Experiment gives Mo (298 to 373 K) a linear thermal expansion coefficient of 5.1 10⁻⁶/K.

Experiment gives TiO2 (I41/amd, anatase, along a, 298 K) a linear thermal expansion coefficient of 4.1 10⁻⁶/K.

Experiments find that Si (700 K) has a linear thermal expansion coefficient of 4.016 10⁻⁶/K.

Experiment gives Ho2O3 (300 to 1073 K) a linear thermal expansion coefficient of 8.44 10⁻⁶/K.

Experiment gives BaFe12O19 (ceramic) a linear thermal expansion coefficient of 10 10⁻⁶/K.

Experiment gives Se (amorphous, 200 K) a linear thermal expansion coefficient of 38.4 10⁻⁶/K.

Experiment gives U (Cmcm, A20, 273 to 373 K) a linear thermal expansion coefficient of 15.3 10⁻⁶/K.

Experiments find that TiC has a linear thermal expansion coefficient of 8.8 10⁻⁶/K.

Experiment gives Sr0.5Zr2P3O12 (298 to 773 K) a linear thermal expansion coefficient of 2 10⁻⁶/K.

Experiments find that AlN (ceramic, mean up to this temperature) has a linear thermal expansion coefficient of 4.8 10⁻⁶/K.

Experiments find that NaPO3 (amorphous, glass, below glass transition, heated at 5 K/min) has a linear thermal expansion coefficient of 24 10⁻⁶/K.

Experiment gives SiC (β (cubic), 1473 K) a linear thermal expansion coefficient of 5.4 10⁻⁶/K.

Experiments find that Si (298 to 673 K) has a linear thermal expansion coefficient of 3.6 10⁻⁶/K.

Experiment gives PbWO4 (I41/a, PbWO4-I, scheelite type, along c, 200 to 300 K) a linear thermal expansion coefficient of 25.8 10⁻⁶/K.

Experiments find that NdBa0.5Sr0.5Co1.9Cu0.1O5.37 (P4/mmm, ceramic, tetragonal double perovskite, mean, in air, 308 to 1173 K) has a linear thermal expansion coefficient of 22.54 10⁻⁶/K.

Experiment gives Te (A8, along c) a linear thermal expansion coefficient of -1.6 10⁻⁶/K.